Reported measurements

Experiments find that Mg (polycrystal, 98.5% purity, extruded, 0.13% porosity) has a density of 1.7 g/cm³. Experiment gives B4C (discontinuous fibre) a density of 2.5 g/cm³. Experiments find that Na3AsO4(H2O)12 has a density of 1.8 g/cm³. Experiment gives Pr2O3 (hexagonal) a density of 7.1 g/cm³. Experiments find that Eu (293 K) has a density of 5.1 g/cm³. Experiment gives Ga2O3 (C2/m, β, Ti-doped) a density of 5.9 g/cm³. Experiments find that NH4NO3 (solid, 298 K) has a density of 1.7 g/cm³. Experiment gives MoB4 (P63/mmc) a density of 6.2 g/cm³. Experiment gives SiO2 (amorphous, pressure-compacted vitreous silica, then annealed at 700 C) a density of 2.2 g/cm³. Experiments find that B10.5C has a density of 2.5 g/cm³. Experiment gives Na4Al3Si3O12Cl (P-43n, sodalite) a density of 2.3 g/cm³. Experiment gives Ti (P63/mmc, hcp, 293 K) a density of 4.5 g/cm³.